Laboratory data

- Ba6Gd2Al4O15 (ceramic, about 95% dense ceramic, 298 K): shear modulus (measured) 48.3 GPa
- AlN (P63mc): shear modulus (measured) 130 GPa
- Mg1.84Fe0.16SiO4 (Pnma, olivine, isotropic average, 298 K): shear modulus (measured) 79 GPa
- Fe3Al2Si3O12 (Ia-3d, garnet, 298 K): shear modulus (measured) 98 GPa
- H2O (polycrystal, ice, dynamic, at 5-8 Hz, at melting point, 273 K): shear modulus (measured) 3.3 GPa
- Al (along [111]): shear modulus (measured) 24.517 GPa
- ZrB2 (ceramic): shear modulus (measured) 225 GPa
- Bi12SiO20: shear modulus (measured) 33 GPa
- Al23O27N5 (ceramic, AlON): shear modulus (measured) 135 GPa
- (PbS)1.18(TiS2)2 (polycrystal, textured, intralayer shear, from faster transverse mode, in the basal plane): shear modulus (measured) 15.8 GPa
- Co: shear modulus (measured) 82.4 GPa
- Fe (bcc): shear modulus (measured) 81.5 GPa
- CaF2 (fluorite, isotropic average from single-crystal constants, 298 K): shear modulus (measured) 42.4 GPa
- ZnTe (polycrystal, 298 K): shear modulus (measured) 23 GPa
- RbCl (Fm-3m, rock salt, Hill average of single-crystal elastic constants, 300 K): shear modulus (measured) 7.64 GPa
- Al (Fm-3m, polycrystal, fcc): shear modulus (measured) 26.1 GPa
- Fe (α, along [100]): shear modulus (measured) 116 GPa
- Ni (polycrystal, commercially pure nickel, grade Ni200, 299 K): shear modulus (measured) 79.6 GPa
- Al2O3 (fiber, 20 um diameter, 296 K): shear modulus (measured) 154 GPa
- Nb (Im-3m, bcc): shear modulus (measured) 38 GPa
- Mg1.89Si0.97H0.33O4 (Fd-3m, hydrous ringwoodite, aggregate average): shear modulus (measured) 107 GPa
- Mg (P63/mmc, A3, 298 K): shear modulus (measured) 17.3 GPa
- FeCr2O4 (chromite, spinel, 298 K): shear modulus (measured) 104.9 GPa
- Al2O3: shear modulus (measured) 151 GPa